Values from experiment

formula, source, thermal conductivity [W/(m K)]
"BaTiO3 (ceramic, 3.4% porosity, 1250 K)", measured, 1.2
ThO2 (800 K), measured, 4.67
"K (Im-3m, bcc, 293 K)", measured, 100
"MgO (ceramic, 1473 K)", measured, 5.8
"NaCl (rock salt, 298 K)", measured, 6.4
"Xe (solid, 20 K)", measured, 2
"Si3N4 (ceramic, approximate typical value)", measured, 25
"Ni0.76Al0.24 (Pm-3m, L1_2, smoothed values, 500 K)", measured, 26.35
Ta2N (hexagonal), measured, 10.05
"ZrSiO4 (ceramic, dense, fine-grained, typical value, 1273 K)", measured, 4.2
"VFeSb (F-43m, half-Heusler, 298 K)", measured, 13
"CaCO3 (R-3c, calcite, in the basal plane, 83 K)", measured, 18.4
CdGeP2 (298 K), measured, 11
MgF2 (along c), measured, 30
"NaCo2O4 (polycrystal, lattice part, 298 K)", measured, 1.8
Be (α hcp), measured, 210